Reported measurements

Experiments find that AgCl (non-collinear interstitialcy jump, for Ag) has an interstitial migration energy of 0.14 eV. Experiments find that SrF2 (for F) has an interstitial migration energy of 1 eV. Experiments find that PbF2 (cubic, migration enthalpy, for F, 400 K) has an interstitial migration energy of 0.52 eV. Experiment gives AgBr (Fm-3m, rocksalt, noncollinear interstitialcy jump, for Ag) an interstitial migration energy of 0.27 eV. Experiment gives Nb (bcc, for Nb) an interstitial migration energy of 0.12 eV. Experiment gives KCl (Fm-3m, NaCl type, neutral Cl interstitial, for Cl) an interstitial migration energy of 0.1 eV. Experiment gives Si (approximate, interstitial carbon, irradiated, for C) an interstitial migration energy of 0.75 eV. Experiment gives Si (approximate value, for O) an interstitial migration energy of 2.6 eV. Experiment gives AgCl (collinear interstitialcy motion, for Ag) an interstitial migration energy of 0.01 eV. Experiments find that NaClO3 (for Na) has an interstitial migration energy of 0.85 eV. Experiments find that Cu (stage Ie recovery after electron irradiation, attributed to free interstitial migration, for Cu) has an interstitial migration energy of 0.12 eV. Experiments find that Cu (fcc, self-interstitial, for Cu) has an interstitial migration energy of 0.12 eV. Experiments find that Au (average of experimental values, for Au) has an interstitial migration energy of 0.08 eV.